Measured properties

## Na2ThF6 (congruent)
Lab-measured results
melting point: 705 °C

## Mn2Si
Lab-measured results
melting point: 1320 °C

## Pt
Lab-measured results
melting point: 1770 °C

## Hf (β (bcc))
Lab-measured results
melting point: 2230 °C

## NaCl
Lab-measured results
melting point: 806 °C

## H2O2(H2O)2 (solid)
Lab-measured results
melting point: -51 °C

## TlSe
Lab-measured results
melting point: 330 °C

## CdSiAs2 (or peritectic or liquidus temperature)
Lab-measured results
melting point: 857 °C

## InAlCl4 (congruent)
Lab-measured results
melting point: 255 °C

## LiBr (rock-salt)
Lab-measured results
melting point: 550 °C

## Al6Si2O13 (mullite, incongruent, peritectic, approximate)
Lab-measured results
melting point: 1830 °C

## Hf (β (body-centered cubic))
Lab-measured results
melting point: 2230 °C

## TaB2 (P6/mmm, AlB2 type, approximate)
Lab-measured results
melting point: 3200 °C

## U5Sn4 (congruent)
Lab-measured results
melting point: 1500 °C

## LuI3
Lab-measured results
melting point: 1050 °C

## ReSi
Lab-measured results
melting point: 1880 °C